Laboratory data

[experimental] Fe (at melting point): mean surface energy = 2.08 J/m²
[experimental] Cu (approximate value, undoped copper): mean surface energy = 1.8 J/m²
[experimental] ZrO2 (1523 K): mean surface energy = 0.841 J/m²
[experimental] Sn (at high temperature, in vacuum or inert gas): mean surface energy = 0.685 J/m²
[experimental] Mo (at melting point): mean surface energy = 1.96 J/m²
[experimental] Ni: mean surface energy = 1.73 J/m²
[experimental] Bi (509 to 518 K): mean surface energy = 0.501 J/m²
[experimental] Au (1477 K): mean surface energy = 1.4 J/m²